| compound | activation energy of diffusion [eV], experimental |
|---|---|
| MgO (Fm-3m, rocksalt, doped with 900 ppm Ca, for O) | 3.97 |
| Ge (interstitial mechanism, for Li) | 0.51 |
| Fe (bcc, mean of literature values, for H) | 0.1 |
| Cu (dilute, for Si) | 1.74 |